composition	density (measured) [kg/m³]
NaCl(H2O)2 (monoclinic, 273 K)	1630
Pr2O3	7077
Re (polycrystal, 1000 K)	20710
P (P4 (molecular), 298 K)	1820
Al (800 K)	2590
Pd (800 K)	11790
(ZrO2)0.8448(Y2O3)0.1552 (cubic, 293 K)	5868
Au	19376
H2O (hexagonal ice, ice, average of three data sets, 203.15 K)	924.1
Ni (293 K)	8906
Zr0.67Y0.58Pr0.08O2.33 (Fm-3m, cubic fluorite)	5534
Pt0.826Rh0.174	19950
Pa (polycrystal, 800 K)	15150
Fe2O3 (R-3c, hematite)	5100
Fe2O3 (haematite)	5240
Ce (Fm-3m, α, fcc, low-temperature phase)	8240